According to lab measurements, SiC (at 1030 nm) has a refractive index of 2.6.
In the laboratory, KNa2Al4B6O15Cl3(H2O)13 (at 589 nm, satimolite, least principal value) shows a refractive index of 1.5.
According to lab measurements, BPO4 (at 589 nm, quartz type, along c) has a refractive index of 1.6.
In the laboratory, PbSe (extrapolated to infinite wavelength) shows a refractive index of 4.7.